Measured properties

In the laboratory, W (at 0 K) shows a cohesive energy of 210 kcal/mol. According to lab measurements, Fe (enthalpy of atomization at 300 K, 300 K) has a cohesive energy of 100 kcal/mol. In the laboratory, V (enthalpy of atomization at 298 K, 298 K) shows a cohesive energy of 123 kcal/mol. In the laboratory, K (heat of sublimation at room temperature, 298 K) shows a cohesive energy of 20 kcal/mol. In the laboratory, Ta (heat of atomization at 25 C, 298 K) shows a cohesive energy of 187 kcal/mol. According to lab measurements, Li (heat of formation of gaseous atoms) has a cohesive energy of 39 kcal/mol. According to lab measurements, Zr (α, standard sublimation enthalpy) has a cohesive energy of 142 kcal/mol. In the laboratory, Cd (enthalpy of atomisation at 298 K, 298 K) shows a cohesive energy of 27 kcal/mol. In the laboratory, Dy (heat of vaporization at 0 K, 0 K) shows a cohesive energy of 70 kcal/mol. In the laboratory, Ni (heat of formation of gaseous atoms) shows a cohesive energy of 103 kcal/mol. In the laboratory, In (heat of atomization, 300 K) shows a cohesive energy of 58 kcal/mol. In the laboratory, BaS (Fm-3m, rock salt) shows a cohesive energy of 215 kcal/mol. In the laboratory, Tl (enthalpy of formation of gaseous atoms, 298 K) shows a cohesive energy of 43 kcal/mol. In the laboratory, Be (enthalpy of formation of gaseous atoms, 298 K) shows a cohesive energy of 78 kcal/mol. In the laboratory, Hf (enthalpy of atomisation at 298 K, 298 K) shows a cohesive energy of 160 kcal/mol. According to lab measurements, Cs (enthalpy of atomization at 298 K, 298 K) has a cohesive energy of 19 kcal/mol. According to lab measurements, Cs (enthalpy of atomization, 0 K) has a cohesive energy of 19 kcal/mol. In the laboratory, P (triclinic red, atomization enthalpy at 298 K, 298 K) shows a cohesive energy of 79 kcal/mol. In the laboratory, K (enthalpy of atomisation at 298 K, 298 K) shows a cohesive energy of 21 kcal/mol. In the laboratory, Zr (enthalpy of sublimation) shows a cohesive energy of 143 kcal/mol. According to lab measurements, CaS (six-coordinate structure) has a cohesive energy of 222 kcal/mol. According to lab measurements, Ta (heat of sublimation at 25 C, 298 K) has a cohesive energy of 187 kcal/mol. According to lab measurements, Ti (P63/mmc, hcp, latent heat of sublimation) has a cohesive energy of 112 kcal/mol. In the laboratory, Te (hexagonal, heat of sublimation) shows a cohesive energy of 47 kcal/mol. According to lab measurements, Be (enthalpy of atomization at 298 K, 298 K) has a cohesive energy of 78 kcal/mol. According to lab measurements, Te (atomisation enthalpy at 300 K, 300 K) has a cohesive energy of 46 kcal/mol. In the laboratory, La (sublimation enthalpy at 25 C, 298 K) shows a cohesive energy of 103 kcal/mol. According to lab measurements, Pb (fcc, sublimation enthalpy to monatomic gas, 298.15 K) has a cohesive energy of 47 kcal/mol. According to lab measurements, KF (298 K) has a cohesive energy of 186 kcal/mol. According to lab measurements, Sb (enthalpy of atomisation at 298 K, 298 K) has a cohesive energy of 63 kcal/mol. In the laboratory, C (diamond, heat of sublimation) shows a cohesive energy of 172 kcal/mol. In the laboratory, Tm shows a cohesive energy of 58 kcal/mol.